KMnF3 (collinear order; canted below 81 K) by measurement -> Néel temperature 88 K
Mn3GaN0.9 (perovskite, on cooling, first-order transition) by measurement -> Néel temperature 313 K
CeCu2Si2 (spin-density wave, stoichiometric, approximate) by measurement -> Néel temperature 0.7 K
K3MoCl6 by measurement -> Néel temperature 4.7 K
Fe3(PO4)2(H2O)8 (vivianite, long-range order of the Fe pair system; single-ion system orders near 4 K) by measurement -> Néel temperature 8.8 K
CeOs4Sb12 (zero magnetic field) by measurement -> Néel temperature 0.9 K
EuCu2Ge2 by measurement -> Néel temperature 13 K
SrMnSb2 (slightly Sr- and Mn-deficient; ferromagnetic to canted antiferromagnetic transition) by measurement -> Néel temperature 304 K